Laboratory data

## Na3HSiO4(H2O) (296 K)
Measured results
monoclinic angle β: 105.57 °